In the laboratory, SiO2 (at 589 nm, low quartz, mean of principal indices) shows a refractive index of 1.5. According to lab measurements, MgAl2O4 (Fd-3m, at 589 nm, spinel, natural crystal) has a refractive index of 1.7. In the laboratory, Tl2Mg(SO4)2(H2O)6 (at 589 nm, greatest principal value) shows a refractive index of 1.6. In the laboratory, PbNb4O11 (at 457.9 nm, greatest principal value) shows a refractive index of 2.5. In the laboratory, GeO2 (amorphous, at 589 nm, 293 K) shows a refractive index of 1.6. In the laboratory, Hg2Cl2 (I4/mmm, at 589 nm, calomel, in the basal plane) shows a refractive index of 2. In the laboratory, BeF2 (amorphous, visible light, printed wavelength doubtful) shows a refractive index of 1.3. In the laboratory, Ca5(PO4)3F (P63/m, at 589 nm, fluorapatite, along c) shows a refractive index of 1.6. In the laboratory, Zr(SO4)2(H2O)4 (Fddd, at 589 nm, zircosulfate, orthorhombic, greatest principal value) shows a refractive index of 1.7. According to lab measurements, Fe2SiO4 (at 589 nm, fayalite, anisotropic crystal) has a refractive index of 1.9. In the laboratory, CaF2 (at 200 nm) shows a refractive index of 1.5. In the laboratory, Na8Al6Si6O24Cl2 (at 589 nm, sodalite, approximate) shows a refractive index of 1.5.